For Zr5Ge3, the forbidden gap is zero.

The forbidden gap of Hf5Ge3 is 0 eV, as it is metallic.